Experimental results

Researchers measured Sr (Im-3m, bcc) and found that its heat of fusion is 8.2 kJ/mol.